{"formula": "CsCl (Pm-3m, CsCl type, adiabatic, 298 K)", "source": "lab-measured", "elastic constant C11 [GPa]": 36.64}
{"formula": "Li", "source": "lab-measured", "elastic constant C11 [GPa]": 14}
{"formula": "NaClO3 (293 K)", "source": "lab-measured", "elastic constant C11 [GPa]": 49.9}
{"formula": "PbTe", "source": "lab-measured", "elastic constant C11 [GPa]": 104}
{"formula": "Ag (cubic, 298 K)", "source": "lab-measured", "elastic constant C11 [GPa]": 124}
{"formula": "NH4LiSO4 (295.15 K)", "source": "lab-measured", "elastic constant C11 [GPa]": 41.65}
{"formula": "Si0.50Ge0.50 (film, 80 A epitaxial film on Si(100), 298 K)", "source": "lab-measured", "elastic constant C11 [GPa]": 144}
{"formula": "GaN (P63mc, wurtzite)", "source": "lab-measured", "elastic constant C11 [GPa]": 390}
{"formula": "Co", "source": "lab-measured", "elastic constant C11 [GPa]": 307}
{"formula": "Ti0.596Nb0.404 (annealed 65 h at 1700 C)", "source": "lab-measured", "elastic constant C11 [GPa]": 156.5}
{"formula": "Xe (Fm-3m, fcc, adiabatic, low temperature)", "source": "lab-measured", "elastic constant C11 [GPa]": 5.4}
{"formula": "ZnTe (cubic, 298 K)", "source": "lab-measured", "elastic constant C11 [GPa]": 71.34}